composition, source, unit cell
"K6C60 (powder, bcc)", experimental, a = 11.38 Å
Ge7Sb2Te10 (trigonal), experimental, a = 4.194 Å
BiPO4 (high-temperature form), experimental, "a = 4.871 Å, b = 7.073 Å, c = 4.709 Å"
Y1.5Pr1.5Si1.75Se7 (hexagonal), experimental, "a = 10.482 Å, c = 5.968 Å"